Measured properties

By experiment, one obtains for CoSO4 (Pnma, β, for Co) an effective paramagnetic moment of 5.65 μB. By experiment, one obtains for Tb2O2Bi (I4/mmm, powder, ThCr2Si2 type, for Tb) an effective paramagnetic moment of 9.86 μB. By experiment, one obtains for Cs2CoCl4 (high spin, for Co, 300 K) an effective paramagnetic moment of 4.6 μB. By experiment, one obtains for UAs2 (P4/nmm, for U) an effective paramagnetic moment of 2.4 μB.